Al2O3 (R-3c, Cr2O3 type, 298 K) was studied experimentally, and its formation enthalpy equals -400.9 kcal/mol.